Reported measurements

Si3N4 (α, hexagonal) was studied experimentally, and its Young's modulus equals 320 GPa.

As measured, Al2O3 (corundum) is found to have a Young's modulus of 350 GPa.

As measured, Fe80B15Si5 (amorphous, approximate value) is found to have a Young's modulus of 150 GPa.

As measured, BN (ceramic, CVD, along a) is found to have a Young's modulus of 22 GPa.

As measured, Li (Im-3m, bcc) is found to have a Young's modulus of 11.5 GPa.

Tb (P63/mmc, alpha, hcp, 300 K) was studied experimentally, and its Young's modulus equals 57.1 GPa.

As measured, Mg12ZnY (18R-LPSO, phase within cast Mg-Zn-Y-Mn alloy, 5 mN load) is found to have a Young's modulus of 48 GPa.

As measured, Al2O3 (ceramic, dense, single-phase, 298 K) is found to have a Young's modulus of 402 GPa.